Experimental results

composition	unit cell (experimental)
Yb(NH2)2 (I41/amd, tetragonal)	a = 5.193 Å, c = 10.419 Å
Cd2Bi2O4Br2 (LiBi3O4Cl2 type)	a = 3.951 Å, c = 12.65 Å